Reported measurements

As measured, Fe0.78Al0.22 (bcc, about 12 wt% Al, quenched from 700 C) is found to have a density of 6.688 g/cm³.
BaSe was studied experimentally, and its density equals 5.02 g/cm³.
(NH4)2SiF6 (β hexagonal) was studied experimentally, and its density equals 2.152 g/cm³.
As measured, Fe0.885S (P63/mmc, pyrrhotite, defect niccolite type, 301 K) is found to have a density of 4.625 g/cm³.
As measured, CeO2 (cubic) is found to have a density of 7.216 g/cm³.
CaF2 (Fm-3m, fluorite, natural, 293 K) was studied experimentally, and its density equals 3.18 g/cm³.
Ni was studied experimentally, and its density equals 8.81 g/cm³.
As measured, MnO2 (Pnma, ramsdellite, calculated from X-ray cell) is found to have a density of 4.84 g/cm³.
As measured, KClO3 (monoclinic, 298 K) is found to have a density of 2.32 g/cm³.
CuI (marshite) was studied experimentally, and its density equals 5.68 g/cm³.
As measured, PbCrO4 (P21/c, crocoite, calculated from X-ray cell) is found to have a density of 6.108 g/cm³.
Pb2Cu(MoO4)(AsO4)(OH) (molybdofornacite) was studied experimentally, and its density equals 6.57 g/cm³.
As measured, Na2CrO4 is found to have a density of 2.72 g/cm³.
As measured, PbF2 (orthorhombic) is found to have a density of 8.445 g/cm³.
As measured, ZnO (P63mc, wurtzite) is found to have a density of 5.692 g/cm³.
As measured, FeCO3 (R-3c, siderite) is found to have a density of 3.95 g/cm³.
As measured, Al2V10O28(H2O)22 (Cmme, powder, directly measured, not X-ray) is found to have a density of 2.35 g/cm³.
InN (P63mc, wurtzite) was studied experimentally, and its density equals 6.78 g/cm³.
CaSO4 (β-anhydrite III) was studied experimentally, and its density equals 2.6 g/cm³.
As measured, Gd2Si2O7 (P43, tetragonal, type A) is found to have a density of 5.96 g/cm³.
Fe7Si8O22(OH)2 (C2/m, grunerite, 298 K) was studied experimentally, and its density equals 3.603 g/cm³.
As measured, Cu5FeS4 (bornite, from specific gravity of mineral) is found to have a density of 5.1 g/cm³.
As measured, B6O (R-3m, powder, B4C type) is found to have a density of 2.64 g/cm³.
As measured, KI (cubic) is found to have a density of 3.13 g/cm³.